Measured properties

K2S2 by measurement -> melting point 471 °C
W2C (hexagonal densely packed) by measurement -> melting point 2795 °C
W (at standard atmospheric pressure) by measurement -> melting point 3380 °C
KHSO4 by measurement -> melting point 200 °C
Na5Pb2 by measurement -> melting point 400 °C
Ga2Br4 by measurement -> melting point 166 °C
NH3OHCl (P21/c) by measurement -> melting point 157 °C
K2SO4 (trigonal) by measurement -> melting point 1069 °C
RuO4 (monoclinic) by measurement -> melting point 25.5 °C
LiF (7Li isotope) by measurement -> melting point 848 °C
CrO3 by measurement -> melting point 193 °C
K2Mo8O25 (incongruent) by measurement -> melting point 646 °C
OsO4 by measurement -> melting point 42 °C
K3Cl(OH)2 (incongruent) by measurement -> melting point 448 °C
PN(NH2)2 by measurement -> melting point 162 °C
Pd5Si (congruent, approximate) by measurement -> melting point 837 °C
Cs2S5 by measurement -> melting point 210 °C
Al2TiO5 by measurement -> melting point 1894 °C
ThO2 (Fm-3m, CaF2 type) by measurement -> melting point 3250 °C
K2Si2O5 by measurement -> melting point 1040 °C
W by measurement -> melting point 3410 °C
Se (trigonal, approximate) by measurement -> melting point 220 °C
H3BO3 (metastable, begins losing water at lower temperature) by measurement -> melting point 171 °C
Cs2CrO4 by measurement -> melting point 963 °C